compound & method & static permittivity \\
\hline
HgS (cinnabar, at 1 MHz) & experiment & 20 \\